Q: What optical gap has been measured for Cu3TiO4 ((Ahν)^1/2 plot, UV-Vis DRS Tauc plot)?
A: 2.15 eV.

Task: give the experimental result for Cr(OH)3 (film, passive film on Cr, low potentials, composition inferred, photocurrent spectroscopy).
Answer: optical gap 2.45 eV

Q: What optical gap has been measured for BaTiO3 (tetragonal, E parallel to c, at absorption coefficient 5x10^3 cm^-1, optical absorption, along c, 298 K)?
A: 3.38 eV.

Q: What optical gap has been measured for ZnO (P63mc, film, wurtzite, sol-gel polycrystalline film, annealed at 800 C, optical transmittance)?
A: 3.27 eV.